Reported measurements

compound & method & static permittivity \\
\hline
K0.8Na0.2NbO3 (orthorhombic, at 10 kHz, pseudocubic direction, along [001], 298 K) & experiment & 104 \\
PbSe (Fm-3m, rock salt, low-frequency) & experiment & 250 \\
SiO2 (amorphous, film, oxygen-implanted surface oxide, annealed at 1150 C) & experiment & 3.83 \\
SiO2 (film, thermally grown film) & experiment & 4 \\
BeO (ceramic, 99.5% BeO) & experiment & 6.6 \\
Ge (representative value, low audio frequency, 298 K) & experiment & 16 \\
MgO (ceramic, at microwave frequency, 300 K) & experiment & 9 \\
Ni(NH4)2(SO4)2(H2O)6 (along b) & experiment & 5.38 \\
Ca0.85Nd0.1Ti0.5Mg0.1667Nb0.3333O3 (ceramic, microwave frequency) & experiment & 54 \\
CaTiO3 (ceramic, at 1 MHz, 298 K) & experiment & 167.7 \\
Sm0.5Na0.5TiO3 (ceramic, perovskite, at microwave frequency) & experiment & 80 \\
LaGaO3 (orthorhombic, 298 K) & experiment & 25 \\
Pb0.83Sn0.17Te (approximate, 77 K) & experiment & 560 \\
CdS (free (constant stress), along c) & experiment & 10.33 \\
HfTiO4 (film, orthorhombic, approximate effective value, annealed, XPS Hf:Ti 0.38:0.62, 298 K) & experiment & 19 \\
Bi4Ti2.98W0.01Nb0.01O12 (ceramic, at 1 MHz, 298 K) & experiment & 150 \\
InSb (low temperature) & experiment & 17.9 \\
BaGa0.8Fe11.2O19 (ceramic, M-type hexaferrite, 4.4% porous, sintered with 3 wt% Bi2O3) & experiment & 14.87 \\
KB5O8(H2O)4 (orthorhombic, eps33, clamped, along c) & experiment & 4.5 \\
BaTiO3 (ceramic, poled, clamped (constant strain), perpendicular to poling axis, in the basal plane, 298 K) & experiment & 1115 \\
Al2O3 (ceramic, at 1 MHz, 99.5% purity) & experiment & 9.8 \\
SiO (at 50 kHz) & experiment & 5 \\
(La0.6667TiO3)0.5(LaAlO3)0.5 (ceramic, perovskite, at microwave frequency) & experiment & 34 \\
Ba(Zn0.25Ti0.25Ta0.5)O3 (ceramic, at 7.4 GHz) & experiment & 39.6 \\